Hg (rhombohedral) | measured | melting point -38.83 °C
Ag2Se (α (high-temperature)) | measured | melting point 880 °C
Nb2C (β, hexagonal) | measured | melting point 3100 °C
Li2B4O7 | measured | melting point 890 °C